BiOIO3 has a 3.2 eV band gap. Calcium iodide is an insulator with a band gap of 6.0 eV.